Values from experiment

Mo2C (α, orthorhombic, counted per Mo atom only; nominal composition Mo0.65C0.35, calorimetric) | measured | Debye temperature 473 K
CoAl0.1Fe1.9O4 (Fd-3m, spinel, Fe on tetrahedral A site only, from Mössbauer absorption area, for Fe) | measured | Debye temperature 746 K
CuSbTe2 | measured | Debye temperature 175 K
TiO2 (calorimetric) | measured | Debye temperature 778 K
Li | measured | Debye temperature 340 K
Sn (I41/amd, white, calorimetric) | measured | Debye temperature 199 K
Pt (fitted where Cv is about half the Dulong-Petit value, calorimetric) | measured | Debye temperature 230 K
NaCl (from low-temperature T^3 dependence, calorimetric) | measured | Debye temperature 321 K
VO2 (powder, from heat capacity at 150 K, insulating phase, calorimetric, 150 K) | measured | Debye temperature 700 K
MgSiO3 (perovskite, low-temperature value, elastic) | measured | Debye temperature 1090 K
Cu (low-temperature limit, calorimetric, 1 to 20 K) | measured | Debye temperature 334 K
NaCl (calorimetric, 10 K) | measured | Debye temperature 308 K